In the laboratory, NaF (Fm-3m, NaCl structure, elastic, 298 K) shows a Debye temperature of 492 K.
According to lab measurements, Sn (grey, from measurements near half the Debye temperature) has a Debye temperature of 260 K.
According to lab measurements, As2O5 (determined at T near half the Debye temperature, calorimetric) has a Debye temperature of 240 K.
According to lab measurements, Ag (calculated from elastic data, elastic) has a Debye temperature of 216 K.